## LiTaO3 (point group 3m, in the basal plane)
Experimental results
static permittivity: 41

## Pb(Zr0.7Ti0.3)O3 (film, 1 um film, 298 K)
Experimental results
static permittivity: 800

## Na0.5Bi4.5Ti4O15 (ceramic, 298 K)
Experimental results
static permittivity: 140

## (Mg0.6Zn0.4)0.95Co0.05TiO3 (ceramic, rhombohedral, at microwave frequencies, approximate)
Experimental results
static permittivity: 20

## BaSO4 (barite, at about 100 MHz, along b)
Experimental results
static permittivity: 12

## Sm2O3 (ceramic, at 1 kHz, sintered)
Experimental results
static permittivity: 22

## KNbO3 (orthorhombic, eps33, unclamped, along c, 298 K)
Experimental results
static permittivity: 55

## Ba0.5Sr0.5TiO3 (film, 200 nm thick film, Pt electrodes)
Experimental results
static permittivity: 375